Experimental results

compound, source, resistivity [μΩ cm]
"Pb (conductivity, wire, 373 K)", measured, 27.7
Zr (900 K), measured, 123.1
"Al (polycrystal, 99.99% Al, annealed, 293 K)", measured, 2.67
NbTe2 (300 K), measured, 130
"Pd (conductivity, 273 K)", measured, 10.6
"Cu (printed as conductivity, 293 K)", measured, 1.73
"Fe0.562Ni0.438 (45 Permalloy, 45 wt% Ni)", measured, 45
"Cu (film, thin-film busline, above bulk value)", measured, 2.5
"TiB2 (along c, 293 K)", measured, 6.5
"Gd (P63/mmc, hcp, 273 K)", measured, 140.5
W2B5 (hexagonal), measured, 43
W (bcc), measured, 5.29
"Ag (polycrystal, 573.2 K)", measured, 3.34
"TiSe2 (P-3m1, 1e+20 carriers per cm³, C6, p-type semimetal, in the basal plane, 298 K)", measured, 1320
"Mn (polycrystal, 273.2 K)", measured, 138
"Ti (conductivity, phonon-limited (ideal) part, 300 K)", measured, 43.5